Values from experiment

Researchers measured BeO (ceramic, commercial substrate, 298 to 773 K) and found that its linear thermal expansion coefficient is 7.5 10⁻⁶/K.
When PbSe (513 K) is measured, the linear thermal expansion coefficient is 19.16 10⁻⁶/K.